Values from experiment

composition, source, Néel temperature [K]
"Gd0.5Er0.5Cr0.7Mn0.3O3 (Cr sublattice ordering, canted antiferromagnet, 100 Oe)", experimental, 103.91
"MnNiGe (Pnma, TiNiSi type, spiral antiferromagnet, martensite phase)", experimental, 356
Fe0.5Zn0.5F2, experimental, 42.5
"NdRh4B4 (lower of two magnetic transitions, modulation along [110])", experimental, 1
CeAs (NaCl type), experimental, 8
"Nd1.85Ce0.15CuO4 (as-grown, not reduced; approximate)", experimental, 30
CdCr2O4 (spinel), experimental, 7.8
HoB6 (coincides with ferroquadrupolar transition), experimental, 6
CoCl2(H2O)2 (deuterated), experimental, 17.5
"Ce3Pd20Si6 (Fm-3m, Cr23C6 type, zero field; annealed at 1173 K; antiferro-quadrupole order sets in at higher temperature)", experimental, 0.24
"CeSb (Fm-3m, NaCl type, approximate)", experimental, 16
Fe2Si4O10(OH)2 (ferripyrophyllite), experimental, 18